Laboratory data

Rb2GeSe4 (calculated from X-ray cell) was studied experimentally, and its density equals 4.07 g/cm³.
TiAl2 was studied experimentally, and its density equals 3.512 g/cm³.
MgSO4(H2O)7 (P212121, epsomite, specific gravity) was studied experimentally, and its density equals 1.7 g/cm³.
As measured, FeF3(H2O)3 is found to have a density of 2.3 g/cm³.
S (amorphous, specific gravity, water at 0 C = 1) was studied experimentally, and its density equals 1.919 g/cm³.
As measured, LiF (given as specific gravity) is found to have a density of 2.63 g/cm³.
As measured, Ag3Sb (orthorhombic) is found to have a density of 9.74 g/cm³.
As measured, Zn3As2 (300 K) is found to have a density of 5.53 g/cm³.
NaF (Fm-3m, rock salt, measured specific gravity) was studied experimentally, and its density equals 2.79 g/cm³.
As measured, Pu (Im-3m, ε, bcc, phase stable at 479-640 C) is found to have a density of 16.51 g/cm³.
Na4Ca2Mg3Al8(SO4)10(SiO4)2(OH)10(H2O)40 (chessexite, from X-ray cell) was studied experimentally, and its density equals 2.21 g/cm³.
As measured, Cu3As (I-43d, domeykite (α), cubic) is found to have a density of 7.7 g/cm³.
MgFe2O4 (magnesioferrite) was studied experimentally, and its density equals 4.48 g/cm³.
As measured, Tl (given as specific gravity) is found to have a density of 11.9 g/cm³.
As measured, BiOCl (given as specific gravity) is found to have a density of 7.72 g/cm³.
As measured, Na4Fe2(SO4)4(OH)2(H2O)3 (metasideronatrite) is found to have a density of 2.68 g/cm³.